Measurements on Be (fibre, along its axis) yield a Young's modulus of 300 GPa.
Measurements on Al6Si2O13 (ceramic, mullite, grain size about 1 um) yield a Young's modulus of 270 GPa.